Laboratory data

Task: give the experimental result for Si (p-type, effective over heavy and light holes, 298 K).
Answer: hole mobility 480 cm²/(V s)

Task: give the experimental result for SiC (F-43m, film, 2.8e+17 carriers per cm³, 3C, p-type, TMA-doped, Si substrate removed, Hall).
Answer: hole mobility 29 cm²/(V s)

Q: What hole mobility has been measured for C (Fd-3m, diamond)?
A: 1300 cm²/(V s).

Q: What hole mobility has been measured for AgFeSe2 (298 K)?
A: 70 cm²/(V s).